Reported measurements

Al2Si2O5(OH)4 (at 589 nm, kaolinite, average for natural mineral, middle principal value) by measurement -> refractive index 1.564
Ca2Fe(PO4)2(H2O)4 (at 589 nm, anapaite, middle principal value) by measurement -> refractive index 1.613